Measured properties

Q: What activation energy of diffusion has been measured for Si (listed as H2, for H, 1273 to 1473 K)?
A: 0.47 eV.